- Bi0.7035Ba0.33Fe0.6499Ga0.0201Ti0.33O3 (ceramic, nominal composition with excess Bi): ferroelectric Curie temperature (experimental) 454 °C
- Bi0.365Pb0.635Sc0.365Ti0.635O3: ferroelectric Curie temperature (experimental) 446 °C
- SrBi2Ta2O9 (film, approximate value): ferroelectric Curie temperature (experimental) 310 °C
- Pb(Zn0.3Nb0.6Ti0.1)O3 (perovskite, relaxor, below permittivity maximum): ferroelectric Curie temperature (experimental) 150 °C
- PbMg0.3Nb0.6Ti0.1O3 (ceramic): ferroelectric Curie temperature (experimental) 15 °C
- BaBi2Nb2O9 (layer-structure oxide, ferroelectricity marked uncertain): ferroelectric Curie temperature (experimental) 200 °C
- Bi0.3Pb0.49Ba0.0617Sr0.1483Sc0.3Ti0.7O3 (ceramic): ferroelectric Curie temperature (experimental) 246 °C
- Pb0.975Sr0.02K0.005Zr0.52205Ti0.46295Nb0.015O3 (ceramic): ferroelectric Curie temperature (experimental) 349 °C